Laboratory data

When (MoReRu)0.278(PdPt)0.083 (P63/mmc, hcp) is measured, the superconducting temperature is 4.9 K.

Researchers measured Cd (P63/mmc, hcp, listed with 29 Oe field) and found that its superconducting temperature is 0.54 K.

When La3Y (hexagonal) is measured, the superconducting temperature is 2.5 K.

When La1.8Ba0.2CuO4 (K2NiF4 type) is measured, the superconducting temperature is 35 K.

When Be (film, approximate value) is measured, the superconducting temperature is 8.4 K.

Researchers measured Sr0.2MoS2 (intercalated layer structure) and found that its superconducting temperature is 5.6 K.

When RbC8 (graphite intercalation compound) is measured, the superconducting temperature is 0.03 K.

When YRu2 (P63/mmc, C14) is measured, the superconducting temperature is 2.42 K.

Researchers measured B4Ir4Tm (B4CeCo4 type (tP18)) and found that its superconducting temperature is 1.6 K.

Researchers measured Ho1.2Mo6S8 (Chevrel) and found that its superconducting temperature is 2 K.

Researchers measured V0.5Ti0.45Mo0.05 (β, bcc) and found that its superconducting temperature is 6.9 K.

When Hf23Nb21Re16Ti20Zr20 (Im-3m) is measured, the superconducting temperature is 5.3 K.

When Tl2Ba2CuO6 (Tl2201, body-centred tetragonal, maximum Tc of the compound) is measured, the superconducting temperature is 80 K.

Researchers measured Tl2Ba2CaCu2O8 (2212, approximate value) and found that its superconducting temperature is 115 K.

When Bi2Sr2Ho1.64Ce0.36Cu2O10 (P4/nmm) is measured, the superconducting temperature is 24 K.

Researchers measured BaSi2 (P-3m1, EuGe2 type, high-pressure-synthesised form) and found that its superconducting temperature is 6.8 K.

Researchers measured CeIrIn5 (tetragonal, bulk, from specific heat) and found that its superconducting temperature is 0.4 K.

Researchers measured CaHg5 and found that its superconducting temperature is 1.7 K.

When YBa2Cu3O7 (ceramic, oxygen content 7-delta) is measured, the superconducting temperature is 91.8 K.

When BaPb0.75Bi0.25O3 (perovskite, approximate, optimal composition) is measured, the superconducting temperature is 12 K.

Researchers measured Ca3Co4Sn13 (Pm-3n, cP40) and found that its superconducting temperature is 5.9 K.

When Al2CMo3 (P4132, A13) is measured, the superconducting temperature is 10 K.

Researchers measured Nb0.8W0.2 and found that its superconducting temperature is 4.7 K.

When YBa2Cu2.89Al0.11O7 (nominal O7, oxygen content not determined) is measured, the superconducting temperature is 82 K.

When Ta3Au (Pm-3n, A15) is measured, the superconducting temperature is 0.55 K.

When DyBaSrCu3O6.97 is measured, the superconducting temperature is 81.4 K.

Researchers measured Hg12Tl3Ba30Ca30Cu45O127 and found that its superconducting temperature is 138 K.

Researchers measured MoPd (hexagonal) and found that its superconducting temperature is 3.52 K.

When Rb2KC60 (fcc, sample No. 1 of same nominal composition) is measured, the superconducting temperature is 24.4 K.

Researchers measured LaO0.5F0.5BiSe2 and found that its superconducting temperature is 3.7 K.

Researchers measured Ti0.92Mo0.05Al0.03 (α' martensite, as-quenched, modal value of broadened transition) and found that its superconducting temperature is 2.832 K.

Researchers measured Nb3Sn0.1Al0.9 (Pm-3n, Cr3Si type) and found that its superconducting temperature is 16.1 K.